Experimental results

As measured, Pd3S (Ama2, orthorhombic high-temperature phase, quenched) is found to have a density of 9.6 g/cm³. As measured, CePO4 (monazite) is found to have a density of 5.3 g/cm³.